Experimental results

Measurements on Ba(OH)2(H2O)8 yield a thermal conductivity of 1.26 W/(m K).

By experiment, one obtains for TaBe12 (tetragonal, 1700 K) a thermal conductivity of 18.2 W/(m K).

By experiment, one obtains for Cs (polycrystal, 173.2 K) a thermal conductivity of 37 W/(m K).

By experiment, one obtains for UO2 (unirradiated, corrected to theoretical density, 1523 K) a thermal conductivity of 2.28 W/(m K).

By experiment, one obtains for Y2.85Yb0.15Al5O12 (Ia-3d, 5% Yb doping) a thermal conductivity of 6.8 W/(m K).

Measurements on BeO (ceramic) yield a thermal conductivity of 209.34 W/(m K).

Measurements on Fe0.661Ni0.339 (composition converted from weight %, 293.15 K) yield a thermal conductivity of 11 W/(m K).

By experiment, one obtains for Ag (room temperature or 0-100 C mean) a thermal conductivity of 414 W/(m K).